Measured properties

composition & method & superconducting temperature [K] \\
\hline
Na2Mo6S8 (Chevrel (PbMo6S8 type)) & experiment & 8.6 \\
Bi2Sr2CaCu2O8 (Bi2212, nominal oxygen content) & experiment & 90 \\
NbC & experiment & 10.5 \\
NbC0.87 (annealed at 1200-1400 K) & experiment & 8.6 \\